By experiment, one obtains for KCl (for I, 770 to 920 K) a diffusion prefactor D0 of 50 cm²/s.
By experiment, one obtains for KC24 (stage-2 graphite intercalation compound, for K) a diffusion prefactor D0 of 0.00012 cm²/s.